{"formula": "NH4B5O8(H2O)4", "source": "experimental", "piezoelectric coefficient d32 [pC/N]": -6.6}